AuSn (P63/mmc, NiAs type) by measurement -> unit cell a = 4.32 Å
Bi2Sr2.5Ca0.5Cu2O8 (orthorhombic, oxygen excess y unspecified (O8+y)) by measurement -> unit cell a = 5.399 Å, b = 5.414 Å, c = 30.904 Å
Ba2ZnF6 (I422, Bi2NbO5F type) by measurement -> unit cell a = 4.101 Å, c = 16.263 Å
La0.85Sr0.15Ga0.85Mg0.15O3 (orthorhombic) by measurement -> unit cell a = 5.53 Å, b = 5.507 Å, c = 7.803 Å
Co (fcc, 300 K) by measurement -> unit cell a = 3.54 Å
NbAs2 (monoclinic) by measurement -> unit cell a = 9.357 Å, b = 3.382 Å, c = 7.792 Å
Nd2Se3 (I-43d, Th3P4 type) by measurement -> unit cell a = 8.871 Å
CoGe (monoclinic CoGe type) by measurement -> unit cell b = 3.807 Å, c = 4.945 Å